Laboratory data

[measured] Er5Si3 (P63/mcm, Mn5Si3 type): unit cell = a = 8.291 Å